Task: give the experimental result for BaFe12O19 (P63/mmc, M-type hexagonal, theoretical (X-ray) density).
Answer: density 5.295 g/cm³

Task: give the experimental result for CuRh2S4 (Fd-3m, cuprorhodisite).
Answer: density 5.48 g/cm³

Q: What density has been measured for Ni9BiTeS8 (P4/mmm, tellurohauchecornite)?
A: 6.5 g/cm³.

Task: give the experimental result for NiCl2(H2O)2 (293 K).
Answer: density 2.56 g/cm³

Q: What density has been measured for B (ceramic)?
A: 2.36 g/cm³.

Task: give the experimental result for SiO2 (amorphous, fused silica, given as specific gravity).
Answer: density 2.18 g/cm³

Task: give the experimental result for CaSeO4(H2O)2 (293 K).
Answer: density 2.68 g/cm³

Task: give the experimental result for CuInSe2.
Answer: density 5.77 g/cm³

Q: What density has been measured for Sb2O3?
A: 5.5 g/cm³.

Task: give the experimental result for CoSe2 (hastite (marcasite type)).
Answer: density 7.23 g/cm³

Q: What density has been measured for SiO2 (quartz)?
A: 2.635 g/cm³.

Task: give the experimental result for Ca3Cu5Si9O26 (C2/c, liebauite, X-ray density).
Answer: density 3.62 g/cm³